composition, source, vacancy migration energy [eV]
"CsI (for I, 573 to 773 K)", experimental, 0.3
"Au (single vacancy, low vacancy concentration, 423 K)", experimental, 0.94
"LiF (bound vacancy, not free, for Li)", experimental, 0.66
KBr (for Br), experimental, 0.87
"C (Fd-3m, diamond, neutral vacancy, for C)", experimental, 2.3
"Ge (p-type, electron-irradiated, single vacancy, 80 to 140 K)", experimental, 0.1
"Si (diamond, double positive vacancy (charge +2))", experimental, 0.32
"LiI (cation migration, for Li)", experimental, 0.38
KBr (for K), experimental, 0.6
"Cu (irradiated metal, derived from recovery temperature, may be lowered by nearby defects)", experimental, 0.6
"Si (neutral vacancy, under reverse bias)", experimental, 0.45
"LiF (positive ion vacancy, for Li)", experimental, 0.65
AgCl (for Ag), experimental, 0.27
TlCl (for Tl), experimental, 0.4
"KCl (from temperature dependence of cation vacancy mobility, for K, 673 to 973 K)", experimental, 0.78489
"LiF (anion vacancies in gamma-irradiated crystals, from defect aggregation kinetics, for F)", experimental, 0.6
KI (for I), experimental, 1.5
"KCl (analysis with Debye-Hückel (Lidiard) corrections, for Cl)", experimental, 0.89
"NaF (Fm-3m, rock salt, for F)", experimental, 1.4
Au, experimental, 0.7
Pt (fcc), experimental, 1.42
"SrF2 (Fm-3m, fluorite, for F)", experimental, 0.47
"Pt (Fm-3m, fcc, diffusion activation energy minus positron vacancy formation energy)", experimental, 1.37
"Fe (Fm-3m, fcc, diffusion activation energy minus positron vacancy formation energy)", experimental, 1.26